Measured properties

In the laboratory, KCoF3 (Pm-3m, cubic perovskite, isotropic Hill average of measured single-crystal elastic constants, 298 K) shows a longitudinal speed of sound of 5.8 km/s.
According to lab measurements, Mg2SiO4 (olivine) has a longitudinal speed of sound of 8.6 km/s.
According to lab measurements, Al2O3 (α) has a longitudinal speed of sound of 11 km/s.
According to lab measurements, Bi (298 K) has a longitudinal speed of sound of 2.3 km/s.
In the laboratory, Cu0.7Zn0.3 shows a longitudinal speed of sound of 4.4 km/s.
In the laboratory, Mg2SiO4 (forsterite, along [110]) shows a longitudinal speed of sound of 8.8 km/s.
In the laboratory, NaCl (along [100], 293 K) shows a longitudinal speed of sound of 4.7 km/s.
In the laboratory, TlCl (298 K) shows a longitudinal speed of sound of 2.3 km/s.
In the laboratory, AlPO4 (α-quartz type, Hill average from single-crystal constants, 298 K) shows a longitudinal speed of sound of 5.3 km/s.
In the laboratory, Al2SiO5 (Pnnm, andalusite, Voigt average of single-crystal stiffnesses) shows a longitudinal speed of sound of 9.8 km/s.
In the laboratory, W (cubic, along [111], 298 K) shows a longitudinal speed of sound of 5.1 km/s.
In the laboratory, SiO2 (amorphous, fused quartz, hypersonic, specimen B, 318 K) shows a longitudinal speed of sound of 5.8 km/s.
According to lab measurements, Mg (along c, 293 K) has a longitudinal speed of sound of 5.8 km/s.
In the laboratory, MoS2 (molybdenite) shows a longitudinal speed of sound of 3.9 km/s.
According to lab measurements, MgO (Fm-3m, polycrystal, rock salt) has a longitudinal speed of sound of 9.7 km/s.
In the laboratory, CsI (along [111]) shows a longitudinal speed of sound of 2.2 km/s.